Experimental results

AgI (P63mc, at 589 nm, wurtzite (B4), in the basal plane) by measurement -> refractive index 2.218
BaF2 (infrared window) by measurement -> refractive index 1.45
CuBr (at 589 nm, cubic) by measurement -> refractive index 2.116
SiO2 (at 589 nm, tridymite, single value for anisotropic crystal) by measurement -> refractive index 1.48
NaAlSiO4 (at 589 nm, high carnegieite, cubic) by measurement -> refractive index 1.51
CdS (at 589 nm, greenockite, anisotropic crystal) by measurement -> refractive index 2.506
Sc2Ge2O7 (at 589 nm, greatest principal value) by measurement -> refractive index 1.847
Na2Ca2(Al2Si3O10)3(H2O)8 (at 589 nm, mesolite) by measurement -> refractive index 1.506
NaMg3Al6B3Si6O27(OH)4 (R3m, at 589 nm, dravite, in the basal plane) by measurement -> refractive index 1.634
Na4P2O7(H2O)10 by measurement -> refractive index 1.45
LiNbO3 (at 587.56 nm, congruent composition, Li/Nb = 0.946, along c) by measurement -> refractive index 2.2147
Ge (just below the band gap energy, 298 K) by measurement -> refractive index 4.06